Reported measurements

NaCl (isotropic average from single-crystal constants, 450 K) by measurement -> longitudinal speed of sound 4.43 km/s
Mo by measurement -> longitudinal speed of sound 6.3 km/s
KCl by measurement -> longitudinal speed of sound 4.14 km/s
HIO3 (α, along a) by measurement -> longitudinal speed of sound 3.65 km/s
SiO2 (amorphous) by measurement -> longitudinal speed of sound 5.96 km/s
Cu2SnS3 (298 K) by measurement -> longitudinal speed of sound 4.95 km/s
TiO2 (P42/mnm, rutile, along a) by measurement -> longitudinal speed of sound 7.982 km/s
NH4Br (solid, along [110], 293 K) by measurement -> longitudinal speed of sound 3.41 km/s
SiC (ceramic, typical polycrystalline ceramic, density 3.16 g/cm3) by measurement -> longitudinal speed of sound 11.94 km/s
C (Fd-3m, diamond, along [110]) by measurement -> longitudinal speed of sound 18.32 km/s
TiO2 (tetragonal, along [001]) by measurement -> longitudinal speed of sound 10.3 km/s
GaSb (along [110], 298 K) by measurement -> longitudinal speed of sound 4.38 km/s
MgCO3 (R-3c, magnesite) by measurement -> longitudinal speed of sound 8.2 km/s
Pt (quasi-isotropic, 298 K) by measurement -> longitudinal speed of sound 4.131 km/s
CoSb3 (Im-3, skutterudite, 99.5% dense, 298 K) by measurement -> longitudinal speed of sound 4.59 km/s
MgSiO3 (R-3, ilmenite, isotropic aggregate (VRH), 298 K) by measurement -> longitudinal speed of sound 10.11 km/s
MgO (Fm-3m, polycrystal, periclase, 307.6 K) by measurement -> longitudinal speed of sound 9.766 km/s
(Y2O3)0.91(ThO2)0.09 (polycrystal, cubic, 298 K) by measurement -> longitudinal speed of sound 6.648 km/s
WC (ceramic, hot-pressed, 2.8 wt% W2C, about 1% porosity) by measurement -> longitudinal speed of sound 7.04 km/s
SiO2 (quartz, along [10-10]) by measurement -> longitudinal speed of sound 6.006 km/s
Mg2SiO4 (Pnma, forsterite) by measurement -> longitudinal speed of sound 8.57 km/s
LiH (polycrystal, 7Li isotope, 298 K) by measurement -> longitudinal speed of sound 10.05 km/s
Li2SO4(H2O) (thickness direction of transducer element) by measurement -> longitudinal speed of sound 5.45 km/s
Nb by measurement -> longitudinal speed of sound 5.07 km/s